Reported measurements

In the laboratory, Cd (293 to 423 K) shows a volume thermal expansion coefficient of 88 10⁻⁶/K. According to lab measurements, PbTiO3 (ceramic, tetragonal perovskite, mean up to Curie temperature of 490 C) has a volume thermal expansion coefficient of -20 10⁻⁶/K. In the laboratory, Ca3Al2(SiO4)3 (grossular garnet, 600 K) shows a volume thermal expansion coefficient of 26 10⁻⁶/K. In the laboratory, Zr (Hf content below 0.01%, 293 K) shows a volume thermal expansion coefficient of 18 10⁻⁶/K. According to lab measurements, CaO (lime, 298 K) has a volume thermal expansion coefficient of 34 10⁻⁶/K. In the laboratory, (Mg0.4Fe0.6)2SiO4 (Fd-3m, spinel, in vacuum, from Grüneisen-theory fit to measured V/V0, 759 K) shows a volume thermal expansion coefficient of 26 10⁻⁶/K. In the laboratory, SnO2 (P42/mnm, rutile, 843 K) shows a volume thermal expansion coefficient of 18 10⁻⁶/K. According to lab measurements, NiF2 (P42/mnm, rutile, 843 K) has a volume thermal expansion coefficient of 45 10⁻⁶/K.